Measured properties

- SiO2 (α-quartz, o-ray, in the basal plane): optical gap (experimental) 8.4 eV
- Pr2SnSe5: optical gap (experimental) 1.6 eV
- Si0.82C0.18 (amorphous, film, hydrogenated, plasma CVD film): optical gap (experimental) 1.9 eV
- SiC (amorphous, film, Tauc gap, as-sputtered, metallic impurities present, optical absorption, 298 K): optical gap (experimental) 1.6 eV
- Si (Fd-3m, diamond): optical gap (experimental) 1.1 eV
- Bi2MoO6 (literature value): optical gap (experimental) 2.9 eV
- SiC (P63mc, 4H, 300 K): optical gap (experimental) 3.2 eV
- SnSe (film, orthorhombic, direct; polycrystalline p-type film deposited at 450 C, EDX composition Sn0.91Se, optical absorption): optical gap (experimental) 1.2 eV
- CdTe (film, cubic, as-deposited, undoped, optical absorption, 298 K): optical gap (experimental) 1.5 eV
- AlSb (F-43m, zincblende, 297 K): optical gap (experimental) 1.6 eV
- SnO2 (film, 2.4e+20 carriers per cm³, ALD film grown with H2O, n-type, Burstein-Moss shifted): optical gap (experimental) 3.6 eV
- In2O3 (film, doped with 1.5 at% Eu (Eu/In), direct transition, Tauc plot): optical gap (experimental) 4.1 eV
- SnO2: optical gap (experimental) 3.6 eV
- SnO2 (P42/mnm, rutile, direct, E perpendicular to c, in the basal plane, 298 K): optical gap (experimental) 3.5 eV
- MoO3 (amorphous, film, anodic film on Mo, Tauc extrapolation (mobility gap), photocurrent spectroscopy): optical gap (experimental) 3.1 eV
- Ge2Sb2Te5 (amorphous, film, as-prepared, sputtered, approximate, depends on deposition conditions): optical gap (experimental) 0.7 eV
- Sb2S3 (Pnma, film, stibnite, approximate, spray-pyrolysed film): optical gap (experimental) 1.8 eV
- C0.9H0.1 (amorphous, film, a-C:H, r.f. plasma from benzene, 1500 V bias, sp3/sp2 1.3): optical gap (experimental) 1.2 eV
- Sr2Si5N8 (approximate, reflection spectrum): optical gap (experimental) 4.4 eV
- Ba0.88Ca0.12Zr0.12Ti0.88O3 (ceramic, direct-gap Tauc plot, UV-visible Tauc plot): optical gap (experimental) 3.2 eV
- GeTe (amorphous): optical gap (experimental) 0.7 eV
- SnS (amorphous, film, indirect, vacuum evaporated): optical gap (experimental) 1.4 eV
- SrTiO3 (O 2p to Ti 3d absorption edge, approximate, optical conductivity spectra, 298 K): optical gap (experimental) 3.2 eV
- Cu2FeSnS4 (powder, ball-milled powder): optical gap (experimental) 1.4 eV
- Cu2ZnSiSe4 (unpolarized, absorption, 300 K): optical gap (experimental) 2.3 eV
- K2CsSb (optical absorption): optical gap (experimental) 1.0 eV
- GaP (substrate, indirect, optical absorption): optical gap (experimental) 2.2 eV
- GdB66 (YB66 type, optical absorption, 300 K): optical gap (experimental) 0.7 eV
- In2O3 (film, direct allowed, 90 nm thick, annealed at 300 C, Tauc plot): optical gap (experimental) 3.7 eV
- ZnO (film, CVD, undoped): optical gap (experimental) 3.2 eV
- CdS (film, hexagonal, chemical bath film annealed in air at 673 K, UV-vis absorption): optical gap (experimental) 2.3 eV
- SiC (4H, excitonic gap): optical gap (experimental) 3.2 eV